formula & method & elastic constant C11 [GPa] \\
\hline
SiO2 (quartz, adiabatic, 298 K) & experiment & 87 \\
RbMnF3 (adiabatic, 298 K) & experiment & 117 \\